Reported measurements

Measurements on Gd2(MoO4)3 (tetragonal, phase stable above 857 C) yield a unit cell of a = 7.39 Å, c = 10.67 Å.
By experiment, one obtains for Mn4B (orthorhombic) a unit cell of a = 14.53 Å, b = 7.29 Å, c = 4.21 Å.
By experiment, one obtains for Eu1.2Ba1.8Cu3O7.18 (tetragonal 1-2-3) a unit cell of a = 3.87 Å, c = 11.63 Å.
Measurements on Bi2Sr2CaCu2O8 (Bi2212, tetragonal subcell) yield a unit cell of a = 3.81 Å.
Measurements on Fe7S8 (monoclinic pyrrhotite) yield a unit cell of a = 11.93 Å, b = 6.88 Å, c = 12.92 Å.
Measurements on Bi0.8Er0.2FeO3 (film, orthorhombic perovskite) yield a unit cell of a = 5.41 Å, b = 7.77 Å, c = 5.6 Å.
Measurements on Ho0.2Gd0.8Al2 yield a unit cell of a = 7.89 Å.
By experiment, one obtains for Ca5Nb2TiO12 (ceramic, orthorhombic perovskite) a unit cell of a = 5.51 Å, b = 7.91 Å, c = 5.69 Å.